Laboratory data

formula, source, hole mobility [cm²/(V s)]
"Bi2Te3 (p-type, approximate)", lab-measured, 500
Cd0.9Zn0.1Te (300 K), lab-measured, 90